Laboratory data

According to lab measurements, RbH2PO4 (unclamped, in the basal plane, 298 K) has a static permittivity of 40. According to lab measurements, SiO2 (α-quartz, along a, 298 K) has a static permittivity of 4.5. According to lab measurements, Mg2SiO4 has a static permittivity of 6.22. According to lab measurements, Sr0.67Ba0.33Nb2O6 (at 1 kHz, 298 K) has a static permittivity of 1800.